SnClF (for Sn) was studied experimentally, and its quadrupole splitting equals 1.1 mm/s.
As measured, K4Ru(CN)5NO2(H2O)2 (large uncertainty, for Ru, 4.2 K) is found to have a quadrupole splitting of 0.28 mm/s.
As measured, Mg0.44Fe0.20Ca0.36SiO3 (augite, Fe2+ at M1 site, heated at 1000 C, for Fe, 77 K) is found to have a quadrupole splitting of 2.9 mm/s.
As measured, (Al0.98Fe0.02)2SiO5 (sillimanite, octahedral Fe3+, for Fe, 298 K) is found to have a quadrupole splitting of 1.1 mm/s.
FeOOH (Pnma, goethite, paramagnetic state, for Fe, 420 K) was studied experimentally, and its quadrupole splitting equals 0.6 mm/s.
As measured, TeO2 (for Te, 77 K) is found to have a quadrupole splitting of 6.5 mm/s.
Fe2TiO5 (Fe3+ high-spin, for Fe) was studied experimentally, and its quadrupole splitting equals 0.7 mm/s.
FeOOH (α, for Fe, 300 K) was studied experimentally, and its quadrupole splitting equals 0.25 mm/s.
FeTiO3 (ilmenite, Fe2+, for Fe, 298 K) was studied experimentally, and its quadrupole splitting equals 0.71 mm/s.
As measured, Th7Co2.5Fe0.5 (for Fe, 298 K) is found to have a quadrupole splitting of 0.44 mm/s.
As measured, Fe2SiO4 (fayalite, Fe2+ at M1 and M2, unresolved, for Fe, 298 K) is found to have a quadrupole splitting of 2.8 mm/s.
As measured, FeCl2(H2O)4 (for Fe, 298 K) is found to have a quadrupole splitting of 3 mm/s.
As measured, CaLaBaCu2.94Fe0.06O7 (P4/mmm, doublet B, Fe at Cu(1) site, fivefold pyramidal oxygen coordination, for Fe, 298 K) is found to have a quadrupole splitting of 1.2 mm/s.
LiFe2F6 (tri-rutile, Fe2+ site, asymmetry parameter 0.4, for Fe, 4.2 K) was studied experimentally, and its quadrupole splitting equals 3.1 mm/s.
As measured, Mg0.95Fe0.05SiO3 (perovskite, Fe3+; quenched from 25 GPa, for Fe, 298 K) is found to have a quadrupole splitting of 0.98 mm/s.
As measured, Mg1.86Fe0.14SiO4 (olivine, for Fe) is found to have a quadrupole splitting of 3 mm/s.
CaZrTi0.8Nb0.6Fe0.6O7 (polycrystal, zirconolite, five-coordinate Fe3+ site, for Fe, 298 K) was studied experimentally, and its quadrupole splitting equals 2.4 mm/s.
Nd5Fe2B6 (Fe 6c site, for Fe, 295 K) was studied experimentally, and its quadrupole splitting equals 0.68 mm/s.
As measured, CaLaBaCu2.97Fe0.03O7 (P4/mmm, doublet B, Fe at Cu(1) site, fivefold pyramidal oxygen coordination, for Fe, 298 K) is found to have a quadrupole splitting of 1.2 mm/s.
As measured, GdCrO3 (57Fe probe in the chromite, for Fe, 296 K) is found to have a quadrupole splitting of 0.21 mm/s.
Fe(OH)2 (for Fe, 298 K) was studied experimentally, and its quadrupole splitting equals 2.9 mm/s.
FeF2 (for Fe, 298 K) was studied experimentally, and its quadrupole splitting equals 2.7 mm/s.
As measured, FeOOH (lepidocrocite, for Fe, 4.2 K) is found to have a quadrupole splitting of 0.04 mm/s.
BaFe12O19 (ceramic, 2a octahedral site, for Fe) was studied experimentally, and its quadrupole splitting equals 0.098 mm/s.